Si (level E127, fast-diffusing, for Hf) | measured | defect level below the conduction band 0.22 eV
Ge (donor, for P) | measured | defect level below the conduction band 0.0126 eV
SiC (F-43m, 3C, donor, carbon site, for N) | measured | defect level below the conduction band 0.05 eV
Ge (acceptor, for Fe) | measured | defect level below the conduction band 0.3 eV
InP (deep acceptor, probably Cr2+ to Cr3+ transition, photoionization threshold, for Cr, 6 K) | measured | defect level below the conduction band 0.47 eV
Ge (donor, for P) | measured | defect level below the conduction band 0.0128 eV
Si (E center, electron-irradiated n-type, for vacancy-phosphorus pair) | measured | defect level below the conduction band 0.4 eV
Ge (donor, impurity concentration below 5e15 cm-3, for Bi) | measured | defect level below the conduction band 0.012 eV
Si (donor, approximate value, for As) | measured | defect level below the conduction band 0.05 eV
C (diamond, donor, isolated neutral P, for P) | measured | defect level below the conduction band 0.62 eV
Si (donor, for oxygen donor) | measured | defect level below the conduction band 0.07 eV
Ge (donor or acceptor, for Cu) | measured | defect level below the conduction band 0.26 eV
GaAs (donor, O-doped GaAs, for O) | measured | defect level below the conduction band 0.12 eV
Si (acceptor (-/0), tentative assignment, for interstitial Ti-H complex) | measured | defect level below the conduction band 0.08 eV
GaAs (deep acceptor, Cr3+/Cr2+; semi-insulating, for Cr) | measured | defect level below the conduction band 0.78 eV
Si (acceptor (-/0), interstitial, for Ti) | measured | defect level below the conduction band 0.08 eV